Experimental results

formula	density (lab-measured) [g/cm³]
LaGa0.43Sn0.39Sb2 (LaSn0.75Sb2 type)	6.832
Ag3SbS3 (P21/c, pyrostilpnite, calculated from unit cell)	5.98
ZnCO3 (hexagonal)	4.434
Ca3(AsO4)2(H2O)11 (P-1, phaunouxite, measured specific gravity)	2.28